Reported measurements

In the laboratory, MnFe2O4 (spinel, mean value) shows a linear thermal expansion coefficient of 12.5 10⁻⁶/K.